Cs2LiYBr6's bandgap is about 5.7 eV.

The bandgap of LaY is 0 eV, as it is metallic.